The band gap of Mo3Re is 0 eV, as it is metallic. YMo6Se8 has no band gap: it is a metal.